Laboratory data

Q: What reflectance has been measured for Pt (at 800 nm, polished massive metal)?
A: 70 %.

Task: give the experimental result for Nb (at 124 nm).
Answer: reflectance 19.4 %

Q: What reflectance has been measured for NiS2 (at 546 nm, vaesite)?
A: 30.7 %.

Task: give the experimental result for Pt (polycrystal, at 302 nm, fcc, polished).
Answer: reflectance 51.5 %